Laboratory data

- RbMnF3 (Pm-3m, cubic perovskite, adiabatic): bulk modulus (measured) 68 GPa
- Ho2O3 (C-type cubic, B0' = 4.8): bulk modulus (measured) 206 GPa
- ScH2: bulk modulus (measured) 114 GPa
- NH4N3 (solid): bulk modulus (measured) 23 GPa
- Al (polycrystal, annealed, commercial purity): bulk modulus (measured) 75 GPa
- Al (isothermal): bulk modulus (measured) 76 GPa
- Sn (tetragonal, isothermal, converted from adiabatic, 423 K): bulk modulus (measured) 49 GPa
- UBe13 (cubic, adiabatic, approximate): bulk modulus (measured) 93 GPa
- Fe2GeO4: bulk modulus (measured) 196 GPa
- SiO2 (amorphous, fused silica, isothermal, from finite-strain fit to compression data, 298 K): bulk modulus (measured) 37 GPa
- CaCO3 (calcite, 298 K): bulk modulus (measured) 73 GPa
- NaBr (Fm-3m, rock salt, isothermal, from single-crystal constants, 300 K): bulk modulus (measured) 19 GPa
- MgO (Fm-3m, periclase (rocksalt), adiabatic, 298 K): bulk modulus (measured) 163 GPa
- MgSiO3 (perovskite, isothermal, approximate value): bulk modulus (measured) 260 GPa
- Re (isothermal): bulk modulus (measured) 350 GPa
- NbIr (CuAu type): bulk modulus (measured) 301 GPa
- RbCl (from single-crystal elastic constants, 298 K): bulk modulus (measured) 16 GPa
- Mg1.82Fe0.18SiO4 (ringwoodite, adiabatic): bulk modulus (measured) 188 GPa
- Be3Al2Si6O18 (beryl, adiabatic, isotropic average, 298 K): bulk modulus (measured) 181 GPa
- Dy: bulk modulus (measured) 40 GPa
- ZnS: bulk modulus (measured) 78 GPa
- CsI: bulk modulus (measured) 13 GPa
- SiC (ceramic, sintered, 293 K): bulk modulus (measured) 203 GPa
- Mg2SiO4 (isothermal, 298 K): bulk modulus (measured) 127 GPa